{"formula": "La0.5Sr0.5Fe0.8Ga0.2O3 (ceramic, Sr 3d5/2, lowest-energy component from curve fit, oxygen-deficient (3-delta), for Sr)", "source": "lab-measured", "core-level binding energy [eV]": 131.7}